Measured properties

compound	linear thermal expansion coefficient (experimental) [10⁻⁶/K]
MgO (Fm-3m, rocksalt)	12.8
Ca0.98Mn0.87Mg0.10SiO4 (glaucochroite, Pbnm setting, along c, 298 to 1073 K)	10.9
SiO2 (amorphous, fused silica, differential measurement combined with reference sample's absolute expansion, 298 to 333 K)	0.545
H2O (ice, 253 to 272 K)	51
Al2O3 (single crystal or bulk, 298 K)	5.4
Pu (γ, orthorhombic, along b, 483 to 583 K)	39
(Fe0.98Ni0.02)3C (polycrystal, cementite, mean from 293 K to Curie temperature, along c, 293 K)	15
Ar (solid, temperature approximate, close to 20 K, 20 K)	185